Measured properties

Experiments find that Sr2SnS4 (orthorhombic, larger orthorhombic cell) has a unit cell of a = 15.9 Å, b = 8.3 Å, c = 11.62 Å.
Experiments find that GdFe4P12 (Im-3, filled skutterudite) has a unit cell of a = 7.796 Å.
Experiments find that DyOCl (P4/nmm, PbFCl type) has a unit cell of a = 3.92 Å.
Experiments find that Sr(UO2)(SeO3)2(H2O)2 has a unit cell of a = 7.054 Å, b = 7.466 Å, c = 10.048 Å.
Experiment gives CrSe (NiAs type) a unit cell of a = 3.691 Å, c = 6.031 Å.
Experiments find that P5N5Cl10 has a unit cell of a = 19.37 Å, b = 15.42 Å, c = 6.23 Å.
Experiments find that La0.7Sr0.3Ga0.8Zr0.2O3 (ceramic, orthorhombic perovskite, oxygen-deficient, O3-delta, 298 K) has a unit cell of a = 7.883 Å, b = 5.561 Å, c = 5.586 Å.
Experiments find that Cr3S4 (monoclinic, approximate) has a unit cell of a = 5.97 Å, b = 3.43 Å, c = 11.36 Å.
Experiment gives Cu2CoGeSe4 (orthorhombic) a unit cell of b = 5.555 Å.
Experiments find that Ca3N2 (pseudo-hexagonal) has a unit cell of a = 3.533 Å, c = 4.11 Å.
Experiments find that ErFe7Mn5 (I4/mmm, polycrystal, ThMn12 type, nominal composition, 298 K) has a unit cell of a = 8.478 Å, c = 4.756 Å.
Experiments find that SnO2 (cassiterite) has a unit cell of a = 4.738 Å, c = 3.187 Å.